Measured properties

| formula | melting point [°C], lab-measured |
|---|---|
| NiSi2 (incongruent (peritectic)) | 993 |
| B2O3 (crystalline form) | 450 |
| Er6Ni2Sn (incongruent, approximate) | 925 |
| Si (approximate) | 1400 |
| UNi2 (incongruent, peritectic) | 985 |
| Mg (rounded to nearest 10 C) | 650 |
| Se (hexagonal A8) | 217 |
| Na2V3F11 | 830 |
| H2SO4 | 10.25 |
| Eu | 816 |
| PtP2 (cubic, approximate) | 1500 |
| Ag3AsS3 | 480 |
| H2SO4(H2O)3 | -36.39 |
| HgNO3(H2O) | 70 |
| SnCl2 | 253 |
| Al2O3 | 2024 |